Experimental results

## PbTe (conductivity (electric-susceptibility) mass, doped samples, 300 K)
Measured results
hole mass: 0.1 m_e

## GaN (hexagonal, A band, average of published reports, heavy holes)
Measured results
hole mass: 1.6 m_e

## InP (p-type, <100> direction, heavy holes)
Measured results
hole mass: 0.56 m_e

## CdSnAs2 (density-of-states, second valence band)
Measured results
hole mass: 0.027 m_e

## Pb0.9992Na0.0008Se (conductivity (susceptibility) mass, p-type, approximate, 298 K)
Measured results
hole mass: 0.06 m_e

## Si (split-off, 4.25 K)
Measured results
hole mass: 0.29 m_e

## CdS (mean value)
Measured results
hole mass: 0.6 m_e

## PbTe (L valley, transverse, 298 K)
Measured results
hole mass: 0.02 m_e

## PbTe (transverse, 0 K)
Measured results
hole mass: 0.022 m_e

## Bi2Te3 (band curvature mass, single valley, longitudinal, 298 K)
Measured results
hole mass: 0.21 m_e

## InSb (F-43m, zincblende, p-type, light holes, 150 K)
Measured results
hole mass: 0.015 m_e

## PbSe (Fm-3m, cubic, longitudinal)
Measured results
hole mass: 0.068 m_e

## Ge (density-of-states, light holes)
Measured results
hole mass: 0.042 m_e

## GaSb (light holes)
Measured results
hole mass: 0.042 m_e

## Zn3As2 (tetragonal)
Measured results
hole mass: 0.65 m_e

## Ge (mean effective mass)
Measured results
hole mass: 0.37 m_e

## Sb2Te3 (R-3m, lower valence band, pocket principal axis m2)
Measured results
hole mass: 0.34 m_e

## PbSe (band curvature mass of one valley, transverse, 298 K)
Measured results
hole mass: 0.047 m_e

## Si (transport (conductivity) mass, 298 K)
Measured results
hole mass: 0.39 m_e

## InSb (cyclotron mass, p-type, heavier of two resonances, along [110], 1.8 K)
Measured results
hole mass: 0.31 m_e

## Mg2Ge (Fm-3m, CaF2 type, two degenerate upper valence bands, single value)
Measured results
hole mass: 0.31 m_e

## PbTe (average over x, y, z directions, 300 K)
Measured results
hole mass: 0.2 m_e

## PbS (valence band edge, single ellipsoid, units of m0, transverse)
Measured results
hole mass: 0.075 m_e

## Bi2Te3 (300 K)
Measured results
hole mass: 0.2 m_e

## PbSe (band curvature mass of one valley, longitudinal, 298 K)
Measured results
hole mass: 0.095 m_e

## MnTe (hexagonal, in the basal plane)
Measured results
hole mass: 0.25 m_e

## TlBr (cubic, polaron)
Measured results
hole mass: 0.7 m_e

## GaAs (4 K)
Measured results
hole mass: 0.082 m_e

## AlSb (F-43m, zincblende, p-type, light holes, 300 K)
Measured results
hole mass: 0.11 m_e

## SiC (P63mc, 4H, along c, 298 K)
Measured results
hole mass: 1.8 m_e

## InP (density-of-states)
Measured results
hole mass: 0.4 m_e

## InSb (F-43m, zincblende, band edge, light holes)
Measured results
hole mass: 0.015 m_e